Measurements on Zn yield a vacancy formation energy of 0.54 eV.